formula & method & heat of fusion [kJ/mol] \\
\hline
SrBr2 & experiment & 10.13 \\
KCl (cubic) & experiment & 25.52 \\